Measured properties

When CuCl2 (298 K) is measured, the formation enthalpy is -51.5 kcal/mol.
Researchers measured UO2HPO4(H2O)4 (H-autunite, 298 K) and found that its formation enthalpy is -829.3 kcal/mol.
Researchers measured Ba3(PO4)2 (298 K) and found that its formation enthalpy is -998 kcal/mol.
Researchers measured KClO3 (298 K) and found that its formation enthalpy is -93.5 kcal/mol.
When PbF2 is measured, the formation enthalpy is -159.4 kcal/mol.
When FeCl2 (R-3m, CdCl2 type, 298 K) is measured, the formation enthalpy is -81.8 kcal/mol.
When K2S2O6 (298 K) is measured, the formation enthalpy is -418.62 kcal/mol.
When K2SO3 (298 K) is measured, the formation enthalpy is -266.9 kcal/mol.
Researchers measured SrHfO3 (298 K) and found that its formation enthalpy is -426.26 kcal/mol.
Researchers measured Pt(OH)2 (298 K) and found that its formation enthalpy is -87.5 kcal/mol.
Researchers measured CoAl3 (298 K) and found that its formation enthalpy is -36.4 kcal/mol.
When Ba2TiO4 (298 K) is measured, the formation enthalpy is -538 kcal/mol.
Researchers measured UIBr3 (298 K) and found that its formation enthalpy is -177.1 kcal/mol.
Researchers measured MgO (possibly amorphous, state uncertain, 291 K) and found that its formation enthalpy is -146.1 kcal/mol.
When MnSO4(H2O) (II, 298 K) is measured, the formation enthalpy is -322.4 kcal/mol.
Researchers measured NiP2 (298 K) and found that its formation enthalpy is -40 kcal/mol.